Cu0.530Ni0.470 (nominal composition, converted from wt%) | experimental | resistivity 49.87 μΩ cm
Bi (hexagonal, 293 K) | experimental | resistivity 108 μΩ cm
Be (973.2 K) | experimental | resistivity 26.5 μΩ cm
Pt (673 K) | experimental | resistivity 24.57 μΩ cm
Pd0.845Pt0.155 (solid solution) | experimental | resistivity 24.4 μΩ cm
K (80 K) | experimental | resistivity 1.45 μΩ cm
Lu (P63/mmc, hcp, 298 K) | experimental | resistivity 58.2 μΩ cm
Na (293 K) | experimental | resistivity 4.59 μΩ cm